Experimental results

SiP2 by measurement -> band gap 2.0 eV
Hg7InS6Cl5 (triclinic) by measurement -> band gap 2.54 eV
GaAs (GaAs layers of InGaAs/GaAs quantum well sample, photoreflectance, 300 K) by measurement -> band gap 1.42 eV
SiC (F-43m, 3C, indirect, 77 K) by measurement -> band gap 2.39 eV
ZnO (P63mc, wurtzite, direct, cryogenic temperature) by measurement -> band gap 3.44 eV
MoO3 (α) by measurement -> band gap 3.2 eV
MoTe2 (unstrained, layered flake in photodetector) by measurement -> band gap 1.04 eV
GaAs (298 K) by measurement -> band gap 1.42 eV
CaTiO3 by measurement -> band gap 3.2 eV
CdTe (direct, 300 K) by measurement -> band gap 1.44 eV
SiC (3C, 298 K) by measurement -> band gap 2.2 eV
GaInO3 (C2/m, β-Ga2O3 type, approximate) by measurement -> band gap 3.3 eV
SrTiO3 (approximate value) by measurement -> band gap 3.2 eV
BiOCl (P4/nmm, matlockite, indirect, approximate) by measurement -> band gap 3.3 eV
Sr2CdGe2OS6 (tetragonal) by measurement -> band gap 3.13 eV
BN (hexagonal (h-BN), approximate value) by measurement -> band gap 5.8 eV